composition, source, unit cell
PbIn6Te10 (rhombohedral), experimental, c = 18.505 Å
LiLaPbTeO6 (cubic), experimental, a = 7.98 Å
CdK2(PO3)4, experimental, "a = 11.2 Å, b = 13.06 Å, c = 7.782 Å"
"Nb0.2Mo0.8S2 (P63/mmc, 2H, poorly crystallized, approximate)", experimental, "a = 3.2 Å, c = 12.05 Å"
"Ce (cF4, low-temperature phase, below 95 K)", experimental, a = 4.85 Å
"TiO2 (P42/mnm, rutile)", experimental, "a = 4.584 Å, c = 2.953 Å"
"VNb4Se8 (P63/mmc, powder, Co1/4NbSe2 type)", experimental, c = 12.66 Å
TiS2, experimental, "a = 3.407 Å, c = 5.689 Å"
"Be3Al2Si6O18 (P6/mcc, beryl)", experimental, "a = 9.227 Å, c = 9.218 Å"
"ZrS2 (P-3m1, CdI2 type)", experimental, c = 5.827 Å
"GeS2 (II, tI12, prepared under high pressure)", experimental, "a = 5.48 Å, c = 9.143 Å"
"Si3N4 (P31c, α)", experimental, "a = 7.774 Å, c = 5.634 Å"